Laboratory data

In the laboratory, MoSe2 (film, exfoliated, 36 nm thick, in the basal plane, 300 K) shows a thermal conductivity of 11 W/(m K). According to lab measurements, Cu (99.96% pure, 273.2 K) has a thermal conductivity of 400 W/(m K). According to lab measurements, Sb (773 K) has a thermal conductivity of 20 W/(m K). According to lab measurements, MgF2 (329 K) has a thermal conductivity of 15 W/(m K). According to lab measurements, ZnO (P63mc, wurtzite, after annealing in nitrogen-hydrogen mixture) has a thermal conductivity of 46 W/(m K). In the laboratory, Ta (1273 K) shows a thermal conductivity of 63 W/(m K). In the laboratory, SiO2 (amorphous, 358 K) shows a thermal conductivity of 1.2 W/(m K). According to lab measurements, Bi2Te3 (parallel to cleavage plane, in the basal plane) has a thermal conductivity of 1.8 W/(m K). In the laboratory, Xe (Fm-3m, fcc, 20 K) shows a thermal conductivity of 2 W/(m K). In the laboratory, B9C (293 K) shows a thermal conductivity of 4 W/(m K). According to lab measurements, RhSb3 (Im-3, polycrystal, skutterudite, hot-pressed, 90% dense, 298 K) has a thermal conductivity of 11 W/(m K). In the laboratory, Cu0.935Ni0.065 shows a thermal conductivity of 92 W/(m K). According to lab measurements, BeO (undoped, 298 K) has a thermal conductivity of 370 W/(m K). In the laboratory, P (black, 73 K) shows a thermal conductivity of 37 W/(m K). According to lab measurements, GaAs (resistivity 1e8 ohm cm) has a thermal conductivity of 46 W/(m K). According to lab measurements, LiYb0.05Y0.95F4 (along c, 298 K) has a thermal conductivity of 5.2 W/(m K). In the laboratory, NaCl (293 K) shows a thermal conductivity of 6.7 W/(m K). According to lab measurements, C (monolayer, graphene, CVD polycrystalline single layer, supported on PMMA, in the basal plane, 125 K) has a thermal conductivity of 287 W/(m K). According to lab measurements, LaNi5 (bulk) has a thermal conductivity of 12 W/(m K). According to lab measurements, TiC (cubic, 293 K) has a thermal conductivity of 24 W/(m K). According to lab measurements, Eu (from smoothed fit to data, 298 K) has a thermal conductivity of 14 W/(m K). In the laboratory, Pd (273 to 373 K) shows a thermal conductivity of 75 W/(m K). According to lab measurements, CaMgSi2O6 (polycrystal, diopside, 298 K) has a thermal conductivity of 4.3 W/(m K). In the laboratory, Bi2Te3 (n-type, typical value, 298 K) shows a thermal conductivity of 2 W/(m K).